Laboratory data

- Hg2I2 (yellow): heat capacity (experimental) 106 J/(mol K)
- S (rhombic, 273 to 368 K): heat capacity (experimental) 23.49 J/(mol K)
- Os (298 K): heat capacity (experimental) 24.73 J/(mol K)
- NiSiF6(H2O)6 (298.72 K): heat capacity (experimental) 428.9 J/(mol K)